Measured properties

By experiment, one obtains for CaTiO3 (ceramic, orthorhombic perovskite) a unit cell of a = 5.438 Å, b = 7.641 Å, c = 5.377 Å. Measurements on PbFe2(VO4OH)2 (mounanaite) yield a unit cell of a = 5.55 Å, b = 7.66 Å, c = 5.56 Å. Measurements on LaCu6 (monoclinic, monoclinic phase, below about 500 K) yield a unit cell of a = 5.143 Å, b = 10.204 Å, c = 8.144 Å. By experiment, one obtains for WSe2 a unit cell of a = 3.3 Å. By experiment, one obtains for CaNi5H5.169 (powder, γ) a unit cell of a = 9.275 Å, b = 5.28 Å, c = 8.095 Å. Measurements on Co(NH3)6SeO4Br (J1_1 type) yield a unit cell of a = 10.65 Å. By experiment, one obtains for Tl2Ba2CaCu2O8 (Tl-2212) a unit cell of a = 3.85 Å. Measurements on Yb5Si3 (P63/mcm, Mn5Si3 type) yield a unit cell of c = 6.276 Å.